Laboratory data

Q: What unit cell has been measured for HfScMo2VO12 (orthorhombic, Pbcn setting, 298 K)?
A: a = 13.15 Å, b = 9.49 Å, c = 9.58 Å.

Q: What unit cell has been measured for Ni21P6Sn2 (Fm-3m, powder, T2, C6Cr23 type)?
A: a = 11.12 Å.

Q: What unit cell has been measured for MgFe6Ge6 (P6/mmm)?
A: a = 5.07 Å, c = 8.04 Å.

Q: What unit cell has been measured for SO3 (γ (ice-like, S3O9 trimer), 263 K)?
A: a = 12.3 Å, b = 10.7 Å, c = 5.3 Å.

Task: give the experimental result for AgGaS2.
Answer: unit cell a = 5.75 Å

Q: What unit cell has been measured for Mg(H2O)6TiF6 (S6_1)?
A: a = 9.79 Å, c = 9.87 Å.

Task: give the experimental result for Mo3Sn (Pm-3n, A15).
Answer: unit cell a = 5.09 Å

Q: What unit cell has been measured for TiNi3 (P63/mmc, D0_24)?
A: a = 5.1 Å, c = 8.31 Å.